Q: What unit cell has been measured for SrGeO3 (triclinic)?
A: b = 9.935 Å.